Measured properties

- Ca: heat of fusion (measured) 2 kcal/mol
- Sm: heat of fusion (measured) 2.1 kcal/mol